CaAl2(Al2Si2O10)(OH)2 (margarite, 2M mica) by measurement -> unit cell a = 5.13 Å
CoMn2O4 (spinel, face-centred spinel cell) by measurement -> unit cell a = 8.1 Å